Reported measurements

formula & method & Poisson's ratio \\
\hline
Gd3Ga5O12 (garnet, Hill average of single-crystal constants, adiabatic, 293 K) & experiment & 0.282 \\
Ru & experiment & 0.25 \\
MgAl2O4 (isotropic aggregate average, 700 K) & experiment & 0.278 \\
TiN & experiment & 0.208 \\